When Ti3Cu4 (incongruent, peritectic) is measured, the melting point is 925 °C. When TiN (cubic) is measured, the melting point is 2930 °C.